Laboratory data

CrN (Fm-3m, film, rock-salt (B1-NaCl type), sputtered at -80 V bias, stressed, poorly crystallized) | experimental | unit cell a = 4.15 Å
Dy1.32Pb1.68Ge1.67Se7 (hexagonal) | experimental | unit cell a = 10.39 Å, c = 6.65 Å
YFe4Co6Si2 (I4/mmm, ThMn12 type) | experimental | unit cell a = 8.36 Å, c = 4.68 Å
GeBi4Te7 (trigonal) | experimental | unit cell c = 23.91 Å
Cu22Fe8Ge4S32 (cubic) | experimental | unit cell a = 10.6 Å
PbO2 (α) | experimental | unit cell a = 4.95 Å, b = 5.95 Å, c = 5.5 Å
NdMg0.5Ti0.5O3 (perovskite, pseudocubic cell, orthorhombic) | experimental | unit cell a = 3.9 Å
ZnO (P63mc, film, wurtzite, Al-doped, on SrTiO3, deposited at 400 C, 300 K) | experimental | unit cell c = 5.2 Å
LuCrB4 (298 K) | experimental | unit cell c = 3.4 Å
TmMnO3 (orthorhombic perovskite (high-pressure phase), quenched from high pressure) | experimental | unit cell a = 5.23 Å, b = 5.81 Å, c = 7.32 Å
Ti4O7 (γ, triclinic cell, 298 K) | experimental | unit cell c = 12.47 Å
RuAsS (arsenopyrite type, 298 K) | experimental | unit cell b = 5.92 Å
Ni4.5Fe4.5S8 (Fm-3m, pentlandite, Ni:Fe approximately 1:1) | experimental | unit cell a = 10.04 Å
Al4Ni (decagonal quasicrystal, period along tenfold axis, rounded, along c) | experimental | unit cell c = 4 Å
Ba10(V0.98Mn0.02O4)6F2 (P63/m, apatite) | experimental | unit cell a = 10.39 Å, c = 7.86 Å
MgCd0.6Zn0.4TiO4 (Fd-3m, powder, spinel) | experimental | unit cell a = 8.6 Å
RuAs2 (loellingite, 298 K) | experimental | unit cell a = 5.43 Å
Ag3SbS3 (pyrargyrite, rhombohedral) | experimental | unit cell a = 11.05 Å, c = 8.72 Å
Rh2Al5 (P63/mmc, D8_11) | experimental | unit cell a = 7.89 Å, c = 7.85 Å
Pu5Ir3 (I4/mcm, W5Si3 type) | experimental | unit cell a = 11.04 Å, c = 5.61 Å
Ag2HgSnS4 (wurtzite-stannite) | experimental | unit cell a = 8.2 Å
CsBO2 | experimental | unit cell a = 13.68 Å
AgCe3GeS7 (hexagonal, along c) | experimental | unit cell c = 5.85 Å
CuIn5Se8 (film, sphalerite cell, spray-pyrolysed) | experimental | unit cell a = 5.8 Å